Measurements on SiO2 (P42/mnm, stishovite, 291 to 773 K) yield a volume thermal expansion coefficient of 19 10⁻⁶/K.

Measurements on Sc2(MoO4)3 (orthorhombic, 180 to 300 K) yield a volume thermal expansion coefficient of -6.3 10⁻⁶/K.

By experiment, one obtains for Na (273 to 326 K) a volume thermal expansion coefficient of 207 10⁻⁶/K.

Measurements on Sc2(WO4)3 (Pbcn, orthorhombic, 293 to 1073 K) yield a volume thermal expansion coefficient of -6.5 10⁻⁶/K.

By experiment, one obtains for FeS2 a volume thermal expansion coefficient of 26 10⁻⁶/K.

By experiment, one obtains for Al a volume thermal expansion coefficient of 69 10⁻⁶/K.

Measurements on FeS (FeS V (HPP), high-pressure phase, EOS fit extrapolated to 0.1 MPa, taken as temperature-independent) yield a volume thermal expansion coefficient of 104 10⁻⁶/K.

By experiment, one obtains for LiI (mean over range printed as 0-79 C) a volume thermal expansion coefficient of 167 10⁻⁶/K.